Values from experiment

compound	density (lab-measured) [g/cm³]
Te (hexagonal)	6.23